Reported measurements

- Ba2Zn2Fe12O22 (Y-type hexagonal ferrite (Zn2Y)): magnetic order (experimental) ferrimagnetic
- UPt3 (hexagonal): magnetic order (experimental) antiferromagnetic
- Mn2CoSn (polycrystal, B2): magnetic order (experimental) ferromagnetic
- BaNiF4 (BaMnF4 type): magnetic order (experimental) antiferromagnetic
- Gd2Fe17: magnetic order (experimental) ferrimagnetic
- La(Fe0.85Al0.15)13 (amorphous, 4.2 K): magnetic order (experimental) ferromagnetic
- DyOs4P12 (Im-3, filled skutterudite): magnetic order (experimental) ferromagnetic
- NpPt3 (P63/mmc, TiNi3 type): magnetic order (experimental) antiferromagnetic
- Fe79P13B8 (amorphous): magnetic order (experimental) ferromagnetic
- Zn0.8Cr0.2Te (film): magnetic order (experimental) ferromagnetic
- NiVO3 (ilmenite type, triclinic): magnetic order (experimental) antiferromagnetic
- (CoCl)LaNb2O7: magnetic order (experimental) antiferromagnetic
- KMnF3 (canted spins, weak ferromagnetism): magnetic order (experimental) antiferromagnetic
- La2CuO3.97: magnetic order (experimental) antiferromagnetic
- Ce3Al (P63/mmc, α, Ni3Sn type): magnetic order (experimental) antiferromagnetic
- MnO (rocksalt (slightly distorted), AF2 ordering): magnetic order (experimental) antiferromagnetic
- CoMn2O4 (tetragonal spinel (c/a > 1), Yafet-Kittel canted, details ambiguous): magnetic order (experimental) ferrimagnetic
- Nd (Fm-3m, fcc): magnetic order (experimental) ferromagnetic
- PbFeBO4 (sillimanite type, antiferromagnetic within chains, ferromagnetic between chains): magnetic order (experimental) antiferromagnetic
- CaFeO3 (tetragonal perovskite, helical): magnetic order (experimental) antiferromagnetic
- Sc2FeRh3Ru2B2 (P4/mbm, Ti3Co5B2 type): magnetic order (experimental) ferromagnetic
- EuMnO3 (orthorhombic perovskite, A-type): magnetic order (experimental) antiferromagnetic
- MnP (Pnma, helical): magnetic order (experimental) antiferromagnetic
- FePt3 (Fm-3m, disordered fcc, disordered by cold working): magnetic order (experimental) ferromagnetic
- Ni50Mn45Al5: magnetic order (experimental) antiferromagnetic
- NpCo2 (polycrystal, Laves phase): magnetic order (experimental) antiferromagnetic
- Fe2O3 (R-3c, α (hematite), collinear below 260 K, canted above): magnetic order (experimental) antiferromagnetic
- BaCo2Si2O7 (non-collinear, weak ferromagnetic moment along c): magnetic order (experimental) antiferromagnetic
- FePd3 (ordered FePd3, fcc, ordered): magnetic order (experimental) ferromagnetic
- Fe4N (γ', fcc): magnetic order (experimental) ferromagnetic
- ThMn2: magnetic order (experimental) antiferromagnetic
- FeRh (Pm-3m, α', CsCl type, low-temperature phase, ferromagnetic above about 360 K): magnetic order (experimental) antiferromagnetic